[lab-measured] MoS2 (monolayer, 1H, approximate value, in the basal plane): Young's modulus = 270 GPa
[lab-measured] ThO2 (Fm-3m, fluorite, 298 K): Young's modulus = 220 GPa
[lab-measured] V: Young's modulus = 127.49 GPa
[lab-measured] Cr (293 K): Young's modulus = 279 GPa